When NaI (300 K) is measured, the linear thermal expansion coefficient is 45 10⁻⁶/K.
When Ni (only 900 C given, may be mean up to it, 1173 K) is measured, the linear thermal expansion coefficient is 15.9 10⁻⁶/K.
When Si (300 K) is measured, the linear thermal expansion coefficient is 2.526 10⁻⁶/K.
When LaF3 (hexagonal, in the basal plane, 288 K) is measured, the linear thermal expansion coefficient is 17 10⁻⁶/K.